Laboratory data

According to lab measurements, CuS (298 K) has a heat capacity of 48 J/(mol K). In the laboratory, Nd2O3 (298 K) shows a heat capacity of 111.2 J/(mol K).